Measured properties

As measured, Be3Al2Si6O18 (P6/mcc, at 589 nm, beryl, colourless natural crystal (goshenite)) is found to have a birefringence of 0.007.

NaNO3 (at 589 nm, soda niter) was studied experimentally, and its birefringence equals 0.25.

KBF4 was studied experimentally, and its birefringence equals 0.001.

MgF2 (at 589.3 nm) was studied experimentally, and its birefringence equals 0.012.

As measured, CaCO3 (R-3c, at 760 nm, calcite, 298 K) is found to have a birefringence of 0.17.

As measured, PbO (at 671 nm, litharge, ordinary minus extraordinary index, Li light) is found to have a birefringence of 0.13.

As measured, CdSe (positive uniaxial) is found to have a birefringence of 0.019.

As measured, KNa2B3Si12O30 (at 589 nm, poudretteite) is found to have a birefringence of 0.021.

CaCO3 (R-3c, at 340 nm, calcite, 298 K) was studied experimentally, and its birefringence equals 0.2.

As measured, MgCO3 (R-3c, at 589 nm, magnesite) is found to have a birefringence of 0.19.

As measured, ZrSiO4 (at 589 nm, zircon) is found to have a birefringence of 0.06.

Mg2SiO4 (Pnma, at 589 nm, forsterite, gamma minus alpha) was studied experimentally, and its birefringence equals 0.035.

As measured, Ca2Al2SiO7 (at 589 nm, gehlenite) is found to have a birefringence of 0.01.

As measured, Ca2SiO4 (Pnma, at 589 nm, γ, olivine type) is found to have a birefringence of 0.012.

Be3Al2Si6O18 (beryl, aquamarine and emerald) was studied experimentally, and its birefringence equals 0.006.

As measured, BeAl2O4 (at 589 nm, chrysoberyl, gem material coloured by ferric iron) is found to have a birefringence of 0.009.

GaSe (at 1000 nm, approximate) was studied experimentally, and its birefringence equals 0.35.

TiO2 (P42/mnm, at 589 nm, rutile, natural mineral) was studied experimentally, and its birefringence equals 0.29.

As measured, BiOCl (at 589 nm, bismoclite) is found to have a birefringence of 0.03.

As measured, BaTeMo2O9 (at 499654 nm, α, orthorhombic, n_z - n_y (dielectric axes), at 0.6 THz) is found to have a birefringence of 1.8.

As measured, SiO2 (quartz, rose quartz variety) is found to have a birefringence of 0.009.

As measured, CaAl2Si3O10(H2O)3 (at 589 nm, scolecite) is found to have a birefringence of 0.007.

As measured, CdSe (P63mc, wurtzite, group birefringence of THz pulse, about 0.2-1.7 THz, ne > no) is found to have a birefringence of 0.11.

Al2O3 (α) was studied experimentally, and its birefringence equals 0.008.

CaCO3 (at 589 nm) was studied experimentally, and its birefringence equals 0.17.

SiO2 (quartz, approximate value) was studied experimentally, and its birefringence equals 0.009.

TiO2 (Pbca, at 589 nm, brookite) was studied experimentally, and its birefringence equals 0.12.

As measured, BaB2O4 (β) is found to have a birefringence of 0.11.

As measured, AlO(OH) (Pnma, diaspore, n_gamma minus n_alpha) is found to have a birefringence of 0.054.

CdSe (positive (ne > no)) was studied experimentally, and its birefringence equals 0.019.

As measured, GaSe (at 10600 nm) is found to have a birefringence of 0.38.

Mg2Al4Si5O18 (at 589 nm, cordierite) was studied experimentally, and its birefringence equals 0.011.